Values from experiment

compound, source, cohesive energy [kcal/mol]
"Sr (heat of sublimation at 25 C, 298 K)", experimental, 39
"Sb (enthalpy of atomisation at 298 K, 298 K)", experimental, 60.8
"Li (heat of sublimation at 298 K, 298 K)", experimental, 37.07
"Pt (fcc, sublimation enthalpy to monatomic gas, 298.15 K)", experimental, 135.1
Ag (sublimation energy), experimental, 65
Cr, experimental, 94
"K (heat of atomization at 25 C, 298 K)", experimental, 21.51
"K (heat of sublimation at room temperature, 298 K)", experimental, 19.8